Values from experiment

## Cd (273 to 373 K)
Measured results
linear thermal expansion coefficient: 33.2 10⁻⁶/K

## Au (Fm-3m, fcc, 293 K)
Measured results
linear thermal expansion coefficient: 14.1 10⁻⁶/K

## BeO (773 K)
Measured results
linear thermal expansion coefficient: 9.1 10⁻⁶/K

## ThO2 (ceramic, not stated whether mean up to T, 1273 K)
Measured results
linear thermal expansion coefficient: 9.4 10⁻⁶/K

## Al2O3 (ceramic, sintered, approximate typical value, density 3.8 g/cm3)
Measured results
linear thermal expansion coefficient: 7.1 10⁻⁶/K

## Si (cubic, 600 K)
Measured results
linear thermal expansion coefficient: 3.7 10⁻⁶/K

## Mo (773 K)
Measured results
linear thermal expansion coefficient: 6.2 10⁻⁶/K

## MgAl2O4 (mean, 293 to 973 K)
Measured results
linear thermal expansion coefficient: 9 10⁻⁶/K